{"formula": "VN (Fm-3m, NaCl type)", "source": "measured", "unit cell": "a = 4.121 Å"}